Reported measurements

compound, source, density [g/cm³]
"WOF4 (C2/m, monoclinic)", experimental, 5.1
Dy2O3, experimental, 8.2
CeB4 (theoretical density), experimental, 5.7
CaYb2Se4 (rhombohedral CaHo2Se4 type), experimental, 6
EuO, experimental, 8.2
"KAl3Si3O10(OH)2 (muscovite, specific gravity of mineral)", experimental, 2.7
"ZrC0.965 (ceramic, theoretical density, fully dense)", experimental, 6.6
"CoAsS (Pa-3, cobaltite)", experimental, 6.3
"CaCO3 (Pnma, aragonite, specific gravity)", experimental, 3
"MgSO4(H2O)7 (orthorhombic, 293 K)", experimental, 1.7
CaMgSi2O6 (298 K), experimental, 3.3
Al2O3 (abrasive grain), experimental, 3.9